Experimental results

composition & method & static permittivity \\
\hline
Li2MoO4 (ceramic, microwave, cold sintered, 95.7% dense) & experiment & 5.61 \\